Measurements on Tl2Ca2Ba2Cu3O10 (slightly oxygen deficient) yield a superconducting temperature of 125 K.